Reported measurements

| formula | unit cell, measured |
|---|---|
| K0.10MoO2 (polycrystal, monoclinic MoO2 type, nominal K content, oxygen-deficient (delta unspecified)) | a = 5.602 Å, b = 4.854 Å, c = 5.621 Å |
| FeGe (P6/mmm, hexagonal) | c = 4.054 Å |
| VSe2 (along c) | c = 6.1 Å |
| CaCo0.5W0.5O3 (orthorhombic perovskite) | a = 5.6 Å, b = 5.43 Å, c = 7.73 Å |
| In2Mo6Se6 (P63/m) | c = 4.497 Å |
| Nd4.667S(SiO4)3 (hexagonal) | a = 9.834 Å, c = 6.84 Å |
| HoZn2 (powder, 293 K) | a = 4.456 Å, b = 7.039 Å |
| BC3N (hexagonal, turbostratic) | a = 2.41 Å, c = 6.82 Å |
| FeSb2 (loellingite, 298 K) | c = 3.195 Å |
| HoN | a = 4.87 Å |
| Pb0.56La0.3TiO3 (cubic cell) | a = 3.916 Å |
| FePt | c = 3.735 Å |
| LaFeAsO0.64H0.36 (P4/nmm, ZrCuSiAs type) | a = 3.99 Å, c = 8.65 Å |
| LiFePO4 (olivine) | a = 10.35 Å, b = 6.02 Å, c = 4.7 Å |
| PuBi (Fm-3m, NaCl type) | a = 6.35 Å |
| YAsO4 (tetragonal) | c = 6.282 Å |
| SmFeAsO0.9F0.1 (P4/nmm, polycrystal, LaOFeAs structure, nominal composition, actual F content lower) | a = 3.915 Å, c = 8.428 Å |
| Ni72.3P20.6Sn7.2 (Fm-3m, T2, C6Cr23 type, composition by EDX/WDS, annealed at 850 C) | a = 11.11 Å |
| Ba5Si8O21 (monoclinic) | b = 4.699 Å |
| Ni50.6Mn28.8Ga20.6 (polycrystal, 7M martensite, monoclinic, at low temperature) | a = 4.26 Å, b = 5.5 Å, c = 42.49 Å |
| Dy2SnSe4 (hexagonal) | a = 12.8 Å, c = 14.62 Å |
| CaMgSiO4 (monticellite) | a = 4.815 Å, b = 11.08 Å, c = 6.37 Å |
| CuGaTe2 (I-42d) | a = 6.023 Å, c = 11.94 Å |
| Na2Mn5FeAl(PO4)6 (bobfergusonite, monoclinic) | a = 12.776 Å |
| AcCl3 (hexagonal) | a = 7.64 Å, c = 4.56 Å |
| Nb3Sn | a = 5.29 Å |
| YbGaCoO4 (R-3m, (1,1)-type) | a = 3.417 Å |
| CaSiO2.5(OH)(H2O)0.5 (suolunite) | a = 19.776 Å, b = 5.99 Å, c = 11.119 Å |
| Cs2NaAmCl6 (Fm-3m) | a = 10.86 Å |
| NaGd(WO4)2 (I41/a, scheelite) | a = 5.242 Å, c = 11.384 Å |
| ZrH2 (body-centred tetragonal) | a = 3.527 Å, c = 4.476 Å |
| GeSe0.65Te0.35 (hexagonal, long-c polytype) | a = 3.852 Å, c = 47.14 Å |